Experimental results

AlP (indirect (X valley), recommended low-temperature value) | lab-measured | band gap 2.52 eV
GaTe (layered, 0 K) | lab-measured | band gap 1.8 eV